Reported measurements

[lab-measured] NiCl2(H2O)6 (at 589 nm, 298 K): refractive index = 1.57
[lab-measured] Cs2PdCl4 (least principal value): refractive index = 1.556
[lab-measured] SiO2 (at 435.8 nm, quartz, along c, 291 K): refractive index = 1.5632
[lab-measured] KNbO3 (at 514.5 nm, along c): refractive index = 2.3941
[lab-measured] AsI3 (D0_5 type, along c): refractive index = 2.23
[lab-measured] BeMg3Al8O16 (at 589 nm, taaffeite, in the basal plane): refractive index = 1.723
[lab-measured] Pb4(SO4)(CO3)2(OH)2 (at 589 nm, leadhillite, greatest principal value): refractive index = 2.01
[lab-measured] Al2PO4(OH)3 (at 589 nm, augelite, natural crystal, White Mountain, California, greatest principal value): refractive index = 1.59
[lab-measured] ZnSe (at 633 nm): refractive index = 2.6
[lab-measured] Mg1.75Fe5.25Si8O22F2 (at 589 nm, cummingtonite, monoclinic, middle principal value): refractive index = 1.657
[lab-measured] HgCl (at 589 nm, mean over optical directions): refractive index = 2.17
[lab-measured] MgO (average index): refractive index = 1.74